Q: What elastic constant C66 has been measured for Ga (α-Ga)?
A: 40 GPa.

Q: What elastic constant C66 has been measured for TiO2 (P42/mnm, rutile)?
A: 193 GPa.

Task: give the experimental result for HgS (α (cinnabar)).
Answer: elastic constant C66 13 GPa

Q: What elastic constant C66 has been measured for Li2SO4(H2O) (monoclinic, point group 2, constant electric field)?
A: 27 GPa.

Task: give the experimental result for UPt3 (P63/mmc, hexagonal, 300 K).
Answer: elastic constant C66 84 GPa

Q: What elastic constant C66 has been measured for CaSO4(H2O)2 (gypsum, 298 K)?
A: 11 GPa.

Task: give the experimental result for Co (hexagonal).
Answer: elastic constant C66 71 GPa

Task: give the experimental result for SiC (P63mc, 6H, from (C11-C12)/2).
Answer: elastic constant C66 204 GPa

Task: give the experimental result for TiO2 (P42/mnm, rutile, 100 K).
Answer: elastic constant C66 216 GPa

Q: What elastic constant C66 has been measured for Sn (white tin, 288 K)?
A: 23 GPa.

Q: What elastic constant C66 has been measured for CaMoO4?
A: 45 GPa.

Task: give the experimental result for In (I4/mmm, body-centered tetragonal, adiabatic, 298 K).
Answer: elastic constant C66 12 GPa

Task: give the experimental result for MgSiO3 (enstatite (orthorhombic pyroxene), 298 K).
Answer: elastic constant C66 82 GPa

Q: What elastic constant C66 has been measured for LiTaO3 (constant electric field, from (c11-c12)/2)?
A: 98 GPa.

Task: give the experimental result for Lu (P63/mmc, hcp, 77.2 K).
Answer: elastic constant C66 29 GPa

Q: What elastic constant C66 has been measured for SiO2 (α-quartz, just below alpha-beta transition, 843 K)?
A: 50 GPa.

Q: What elastic constant C66 has been measured for TiO2 (P42/mnm, rutile, 298 K)?
A: 195 GPa.

Q: What elastic constant C66 has been measured for Sn (I41/amd, β, 77 K)?
A: 28 GPa.

Task: give the experimental result for NaMgF3 (perovskite (orthorhombic), 298 K).
Answer: elastic constant C66 50 GPa

Q: What elastic constant C66 has been measured for GaN (P63mc, wurtzite)?
A: 123 GPa.

Q: What elastic constant C66 has been measured for TiO2 (tetragonal, 298 K)?
A: 193 GPa.

Q: What elastic constant C66 has been measured for ZnO (bulk)?
A: 44 GPa.

Q: What elastic constant C66 has been measured for Mg2SiO4 (forsterite, 1200 K)?
A: 66 GPa.

Task: give the experimental result for CdS.
Answer: elastic constant C66 16 GPa

Q: What elastic constant C66 has been measured for SiO2 (α-quartz, constant electric field, 298 K)?
A: 40 GPa.

Q: What elastic constant C66 has been measured for Mg0.84Fe0.16SiO3 (orthorhombic)?
A: 78 GPa.